Laboratory data

When (UO2SO4)2(H2SO4)(H2O)5 (Pnnm, greatest principal value) is measured, the refractive index is 1.586. Researchers measured CaCO3 (at 589 nm, aragonite, middle principal value) and found that its refractive index is 1.68. Researchers measured Al2O3 (at 633 nm, sapphire) and found that its refractive index is 1.76. When AsSe4 (amorphous, at 7800 nm) is measured, the refractive index is 2.5697. When Al (film, at 635.8 nm, evaporated in ultrahigh vacuum, unoxidized, composite data, 298 K) is measured, the refractive index is 1.39. Researchers measured Ca3V10O28(H2O)17 (at 589 nm, pascoite, middle principal value) and found that its refractive index is 1.815. Researchers measured (NH4)3Fe(CN)6 and found that its refractive index is 1.581. Researchers measured CaF2 (Fm-3m, at 190 nm, fluorite, natural crystal) and found that its refractive index is 1.505. Researchers measured As2Se3 (amorphous, at 1200 nm) and found that its refractive index is 2.77. When KNH2SO3 (at 589 nm, least principal value) is measured, the refractive index is 1.487. When TiO2 (I41/amd, film, at 400 nm, anatase, polycrystalline film) is measured, the refractive index is 2.9. When Si (at 405 nm, 300 K) is measured, the refractive index is 5.493. Researchers measured ZrO2 (film, at 550 nm) and found that its refractive index is 2.1. When Ge (film, nominal value) is measured, the refractive index is 4.05. Researchers measured AgCl (at 589 nm, chlorargyrite) and found that its refractive index is 2.071. When Ti (film, at 633 nm, sputtered 300 nm film) is measured, the refractive index is 2.34. When Na4TiNb2Si4O17(Na3PO4)2 (at 589 nm, vuonnemite, middle principal value) is measured, the refractive index is 1.651. When Cu2Mg2(PO4)2(OH)2(H2O)5 (at 589 nm, nissonite, middle principal value) is measured, the refractive index is 1.62. Researchers measured LiYF4 (at 3800 nm, along c) and found that its refractive index is 1.4476. When NaCl (at 1500 nm) is measured, the refractive index is 1.529. Researchers measured Mg3ClB7O13 (at 589 nm, boracite, orthorhombic, single value) and found that its refractive index is 1.66. When Pb4MnFe(VO4)4(H2O)2 (P21/m, at 671 nm, brackebuschite, middle principal value) is measured, the refractive index is 2.36. When Al2O3 (at 630 nm, α (sapphire), in the basal plane) is measured, the refractive index is 1.768. When ZrSiO4 (at 589 nm, zircon, natural, 1.4 wt% HfO2, along c) is measured, the refractive index is 1.98.